Measured properties

Researchers measured AgCl (Fm-3m, rocksalt, no Debye-Hückel correction, for Ag) and found that its vacancy migration energy is 0.32 eV.
Researchers measured TlCl (for Cl) and found that its vacancy migration energy is 0.09 eV.